Laboratory data

According to lab measurements, InAs (polycrystal) has a Poisson's ratio of 0.28.

According to lab measurements, TlCl (Pm-3m) has a Poisson's ratio of 0.33.

According to lab measurements, Cu (rolled, annealed) has a Poisson's ratio of 0.35.

According to lab measurements, Th (quasi-isotropic, 298 K) has a Poisson's ratio of 0.2983.

According to lab measurements, V (bcc, from measured elastic constants, loading along [001], along [001]) has a Poisson's ratio of 0.34.

In the laboratory, InP (F-43m, zincblende, along [100]) shows a Poisson's ratio of 0.36.

According to lab measurements, Ho (polycrystal, 300 K) has a Poisson's ratio of 0.24.

In the laboratory, Si ((100) face, (100) wafer) shows a Poisson's ratio of 0.28.